- Be3Al2Si6O18 (beryl, at 75 cm wavelength, along c): static permittivity (experimental) 5.52
- Pb0.988(Ti0.48Zr0.52)0.976Nb0.024O3 (ceramic, poled, along poling axis, constant strain (clamped)): static permittivity (experimental) 830
- LiTaO3 (free (constant stress), along c): static permittivity (experimental) 45
- Nd2Ti2O7 (ceramic, monoclinic): static permittivity (experimental) 30
- Mg3Eu4Al44O75 (ceramic, magnetoplumbite, microwave, nominal composition, minor unknown phase, 298 K): static permittivity (experimental) 17.3
- SbSI (small alternating voltage, along a, 298 K): static permittivity (experimental) 25
- BaTiO3 (tetragonal, constant stress (free), along a, 298 K): static permittivity (experimental) 2920
- BeO (ceramic, at 1 MHz, 99.5% BeO): static permittivity (experimental) 6.7
- Bi4Ti2.9Nb0.05Ta0.05O12 (ceramic, at 100 kHz, 298 K): static permittivity (experimental) 180
- Ca(Er0.5Nb0.5)O3 (ceramic, perovskite, microwave frequency): static permittivity (experimental) 32
- EuO (at microwave frequency): static permittivity (experimental) 24
- (CaTiO3)0.2(Li0.5Nd0.5TiO3)0.5(La0.3333Nd0.3333TiO3)0.3 (ceramic, microwave frequency): static permittivity (experimental) 110.4
- Zn1.8Ti0.64Zr0.16Fe0.4O4 (α): static permittivity (experimental) 34
- PbNb2O6 (ceramic, poled piezoelectric ceramic, eps33 along poling axis): static permittivity (experimental) 225
- LiIO3 (in the basal plane): static permittivity (experimental) 8.4
- Ba1.005Ti0.98Mn0.02O2.985 (ceramic, at 1 kHz, sintered in pure nitrogen, 213 to 433 K): static permittivity (experimental) 1500
- Y2Ba0.7Sr0.3Cu0.15Zn0.85O5 (ceramic, microwave frequency): static permittivity (experimental) 16.5
- BaTiO3 (unclamped, ferroelectric 4mm phase, along c): static permittivity (experimental) 135
- BaTiO3 (tetragonal, constant stress, [111]-poled multidomain, 8 um domains, along [111], 298 K): static permittivity (experimental) 2238
- K0.48Na0.52NbO3 (film, eps33, at 10 or 100 kHz): static permittivity (experimental) 380
- Al2O3 (ceramic, 99.5% pure, at 1 kHz, 298 K): static permittivity (experimental) 9.8
- Ba2La2TiNb2O12 (ceramic, microwave frequency): static permittivity (experimental) 42.7
- KSr2Nb5O15 (polydomain, at 15 kHz, 11 mol% K2O, 40 SrO, 49 Nb2O5, along c, 295 K): static permittivity (experimental) 900
- Ge (cubic, at 1 MHz, 298 K): static permittivity (experimental) 15.8